Laboratory data

| compound | activation energy of diffusion [meV], experimental |
|---|---|
| TiCr1.9H2.85 (C14, from proton NMR jump rates, T1rho above minimum, for H) | 400 |